Measured properties

When Zr(HPO4)2(H2O) (α-ZrP) is measured, the unit cell is a = 9.08 Å, b = 5.3 Å, c = 16.22 Å.